Reported measurements

compound & method & static permittivity \\
\hline
BaO2 (at 2 MHz, 298 K) & experiment & 10.7 \\
CaWO4 (tetragonal, doped with 0.03% Gd and 0.03% Er) & experiment & 12 \\
PbNb2O6 & experiment & 300 \\
S (orthorhombic (rhombic), along b) & experiment & 3.97 \\
MgSO4(H2O)7 (orthorhombic, static; macro axis, along b) & experiment & 6.05 \\
C (Fd-3m, diamond, synthetic diamond, at 1 MHz, 298 K) & experiment & 5.7 \\
PbZr0.4Ti0.4Zn0.02613Ni0.00653Li0.0105Mn0.02Nb0.12315Sb0.01368O3 (ceramic, poled, along poling axis, constant stress) & experiment & 739 \\
NdBO3 (ceramic, microwave frequency) & experiment & 11 \\
ZnO (P63mc, wurtzite, in the basal plane, 298 K) & experiment & 9.3 \\
PbTiO3 (tetragonal perovskite, along c) & experiment & 55 \\
GaAs (low frequency) & experiment & 13.2 \\
Bi0.4Pb0.6Ga0.16Fe0.24Ti0.6O3 (ceramic) & experiment & 305 \\
Pb0.4Ca0.6Fe0.5Ta0.5O3 (ceramic, microwave frequency) & experiment & 62 \\
LiTaO3 (trigonal, clamped, along c) & experiment & 43 \\
BN (P63/mmc, hexagonal, in the basal plane, 300 K) & experiment & 6.85 \\
Ca(Eu0.5Ta0.5)O3 (ceramic, perovskite, microwave frequency) & experiment & 27 \\
Pb0.7Ca0.3ZrO3 (ceramic, at microwave frequency) & experiment & 132 \\
LiNbO3 (clamped, along 36° rotated Y-cut normal) & experiment & 39 \\
MgTiO3 (film, at 1 MHz) & experiment & 16.3 \\
Al2O3 (ceramic, alumina, typical microwave substrate, varies with manufacture) & experiment & 9.8 \\
Pb(Mn0.0333Nb0.0667Zr0.468Ti0.432)O3 (film, perovskite, at 1 kHz, sputtered 0.3 um film, 298 K) & experiment & 886 \\
MgWO4 (ceramic, at microwave frequency, sintered at 1050 C) & experiment & 13.5 \\
Na0.5Sm0.5Ti0.99Cr0.005Nb0.005O3 (ceramic, orthorhombic perovskite, at microwave frequency, sintered at 1450 C for 2 h) & experiment & 104.3 \\
BaNd5Ti7Ta3O30 (ceramic, tungsten bronze, at 1 MHz, sintered ceramic, 298 K) & experiment & 70 \\
Ba0.4Sr0.6TiO3 (film, 100 nm thick film, TiN and RuO2 electrodes) & experiment & 600 \\
CdS (P63mc, wurtzite) & experiment & 9.12 \\
SmGdO3 (C2/m, ceramic, B-type monoclinic, approximate, 100 Hz to 1 MHz, 298 K) & experiment & 19 \\
Ba2Ti9O20 (ceramic, microwave frequency) & experiment & 37 \\
PbMoO4 (at 1.6 kHz, in the basal plane, 297.5 K) & experiment & 34 \\
BaTi4O9 (ceramic, microwave, citrate route, sintered 1250 C) & experiment & 36 \\
BaTiO3 (ceramic, tetragonal perovskite, poled, clamped (constant strain), along perpendicular to poling axis) & experiment & 1115 \\
HfO2 (film, made by metal-organic decomposition, 298 K) & experiment & 21 \\